{"formula": "CrO2F2 (at triple point, 873 mm Hg)", "source": "measured", "melting point [°C]": 31.6}
{"formula": "Y", "source": "measured", "melting point [°C]": 1526}
{"formula": "Na", "source": "measured", "melting point [°C]": 97.7}
{"formula": "TiC (cubic)", "source": "measured", "melting point [°C]": 3160}
{"formula": "K2CO3", "source": "measured", "melting point [°C]": 900}
{"formula": "Cu2CdSiSe4 (incongruent)", "source": "measured", "melting point [°C]": 912}
{"formula": "PtP2 (approximate)", "source": "measured", "melting point [°C]": 1500}
{"formula": "SiO2 (α-quartz (high-temperature form), metastable melting of superheated phase)", "source": "measured", "melting point [°C]": 1600}
{"formula": "MgF2 (rutile)", "source": "measured", "melting point [°C]": 1266}
{"formula": "Zr0.9Y0.1O1.95", "source": "measured", "melting point [°C]": 2750}
{"formula": "ZnSe (cubic)", "source": "measured", "melting point [°C]": 1520}
{"formula": "V (rounded to nearest 10 C)", "source": "measured", "melting point [°C]": 1900}
{"formula": "KCl", "source": "measured", "melting point [°C]": 771}
{"formula": "Ga2Cl4", "source": "measured", "melting point [°C]": 170}
{"formula": "TiO (nonstoichiometric)", "source": "measured", "melting point [°C]": 1750}
{"formula": "SiO2 (α-quartz (high-temperature form), metastable, superheated crystal)", "source": "measured", "melting point [°C]": 1600}